Laboratory data

Mg2SiO4 (olivine, to beta-phase, approximate, above 1000 C) | measured | transition pressure 120 kbar
Fe2SiO4 (olivine, to spinel, 873 K) | measured | transition pressure 38 kbar
Cs (Fm-3m, fcc, to collapsed fcc, isostructural) | measured | transition pressure 42.5 kbar
SmS (Fm-3m, to isostructural Fm3m phase) | measured | transition pressure 6.5 kbar
RbBr (298 K) | measured | transition pressure 4.5 kbar
MnGeO3 (pyroxene, to ilmenite, 973 K) | measured | transition pressure 25 kbar
AgI (to six-coordinated structure) | measured | transition pressure 4 kbar
Pb (reverse transition on decreasing pressure, 298 K) | measured | transition pressure 111 kbar
Si (Fd-3m, diamond, to white Sn structure) | measured | transition pressure 110 kbar
Tl (I, to Tl II, 298 K) | measured | transition pressure 36.7 kbar
TeO2 (P41212, paratellurite, to orthorhombic D2 structure, second order) | measured | transition pressure 8.86 kbar
ZnS (to B1 (rock salt), on increasing pressure, 298 K) | measured | transition pressure 150 kbar